Reported measurements

Measurements on La0.7Pb0.3MnO3 yield a Curie temperature of 355 K.
By experiment, one obtains for TbCo2B2C a Curie temperature of 6.3 K.
By experiment, one obtains for Fe2O3 (ε) a Curie temperature of 500 K.
Measurements on FeTe (H (hexagonal), 2D thin layers) yield a Curie temperature of 220 K.